[experimental] K6Nb6Ge4O26 (P-62m, powder, hexagonal): unit cell = a = 9.19 Å, c = 8.12 Å
[experimental] Cr (Im-3m, bcc (α), iodide-process sample, not very pure, 143 K): unit cell = a = 2.88 Å
[experimental] ThOF2 (DO6, small cell, a smaller by sqrt(3)): unit cell = a = 4.05 Å, c = 7.3 Å
[experimental] Cu2Se (cubic, 443 K): unit cell = a = 5.85 Å
[experimental] CdGa2Te4 (body centred tetragonal, high-temperature phase): unit cell = a = 8.56 Å, c = 48.24 Å
[experimental] V55Fe6.4Ti21.5Cr17.1 (Im-3m, bcc): unit cell = a = 3.04 Å
[experimental] CeFeGe3 (I4mm, BaNiSn3 type): unit cell = c = 9.96 Å
[experimental] Pb2As2S5 (dufrenoysite, monoclinic cell): unit cell = a = 8.38 Å, b = 25.61 Å, c = 7.89 Å
[experimental] Ir3Fe (Pm-3m, chengdeite): unit cell = a = 3.79 Å
[experimental] Hf0.966Zr0.034TiO4 (ceramic, high-temperature form, α-PbO2 type, quenched from 1300 C): unit cell = a = 4.75 Å, b = 5.57 Å, c = 5.05 Å
[experimental] BaFe1.95Cr0.05As2 (I4/mmm, powder, ThCr2Si2 type, at about 0.1 GPa, 298 K): unit cell = a = 3.96 Å, c = 13.08 Å
[experimental] RbH2PO4 (KDP type, 298 K): unit cell = a = 7.61 Å, c = 7.3 Å
[experimental] YOF (R-3m, rhombohedral, hexagonal axes): unit cell = a = 3.83 Å, c = 18.97 Å
[experimental] BeCu (Pm-3m, CsCl type (B2)): unit cell = a = 2.7 Å
[experimental] Bi2O3 (Fm-3m, powder, δ, defect fluorite, 1023 K): unit cell = a = 5.65 Å
[experimental] TbPO4(H2O)0.5 (P6222, hexagonal): unit cell = a = 6.87 Å, c = 6.33 Å